Laboratory data

When YC1.25 (I-43d, sesquicarbide, Pu2C3 type) is measured, the superconducting temperature is 8 K.